Reported measurements

As measured, Er3Ni13B2 (P6/mmm, 298 K) is found to have a unit cell of a = 4.901 Å.